Measured properties

As measured, InP (central valley, 300 K) is found to have an electron mass of 0.08 m_e. As measured, Si (X (Delta) valleys, transverse) is found to have an electron mass of 0.19 m_e. Ge (density-of-states, as used for carrier concentration) was studied experimentally, and its electron mass equals 0.55 m_e. As measured, Ge (L valley, longitudinal) is found to have an electron mass of 1.59 m_e. As measured, GaAs (density-of-states) is found to have an electron mass of 0.06 m_e. GaAs (bulk) was studied experimentally, and its electron mass equals 0.0665 m_e. As measured, Ga0.25In0.75As0.5P0.5 (lattice-matched to InP) is found to have an electron mass of 0.053 m_e. CuGaS2 was studied experimentally, and its electron mass equals 0.12 m_e. HgSe (F-43m, polycrystal, 2.6e+18 carriers per cm³, zincblende, 77 K) was studied experimentally, and its electron mass equals 0.044 m_e. As measured, Ge (averaged effective mass) is found to have an electron mass of 0.2 m_e. As measured, HgTe (along [111]) is found to have an electron mass of 0.032 m_e. Cd3As2 (tetragonal, n-type, degenerate analysis, 298 K) was studied experimentally, and its electron mass equals 0.046 m_e.